Reported measurements

According to lab measurements, BaSO4 (barite, at 400 MHz; vertical axis, along c) has a static permittivity of 7.7.